ScCl3 by measurement -> heat of fusion 67 kJ/mol
Li2B4O7 by measurement -> heat of fusion 120 kJ/mol
CaMgSi2O6 by measurement -> heat of fusion 128 kJ/mol
Co by measurement -> heat of fusion 17 kJ/mol